Laboratory data

| formula | bulk modulus [GPa], lab-measured |
|---|---|
| LiH (Fm-3m, NaCl) | 36 |